Laboratory data

- Cs (standard enthalpy of formation of gaseous atoms): cohesive energy (measured) 18.7 kcal/mol
- AgCl (Fm-3m, NaCl type): cohesive energy (measured) 127.5 kcal/mol
- Al (enthalpy of atomisation at 298 K, not 0 K, 298 K): cohesive energy (measured) 75 kcal/mol
- Tl (P63/mmc, hcp, latent heat of sublimation): cohesive energy (measured) 43 kcal/mol